Laboratory data

In the laboratory, Ni (purity above 98%) shows a linear thermal expansion coefficient of 12.9 10⁻⁶/K.

In the laboratory, Al2O3 (sapphire, 273 to 573 K) shows a linear thermal expansion coefficient of 5.8 10⁻⁶/K.